compound & method & superconducting temperature [K] \\
\hline
Ir3La & experiment & 2.3 \\
Bi2Sr2CaCu2O8 (tetragonal Bi-2212) & experiment & 85 \\